Experimental results

compound & method & elastic constant C44 [GPa] \\
\hline
ZnS (P63mc, wurtzite) & experiment & 28.5 \\
AlAs (F-43m, zinc blende, 300 K) & experiment & 57.2 \\
PbF2 & experiment & 24.52 \\
BaSO4 (barite, 298 K) & experiment & 11.8 \\
CdS (hexagonal, class 6mm) & experiment & 15.04 \\
MgO & experiment & 156.2 \\
CdTe (cubic, 77 K) & experiment & 19.6 \\
Na (Im-3m, bcc, extrapolated to 4.2 K from 78-195 K data, 4.2 K) & experiment & 6.27 \\